Laboratory data

FeOOH (δ, relative to sodium nitroprusside (SNP), for Fe) | experimental | isomer shift 0.64 mm/s
Gd (155Gd 87 keV line, absorber relative to source of Gd in Sm metal, for Gd) | experimental | isomer shift -0.12 mm/s